Pt(NH3)2Br2 (isomer with NH3 trans to Br, greatest principal value) was studied experimentally, and its refractive index equals 1.957.

SiO2 (P42/mnm, at 589 nm, stishovite, along c) was studied experimentally, and its refractive index equals 1.845.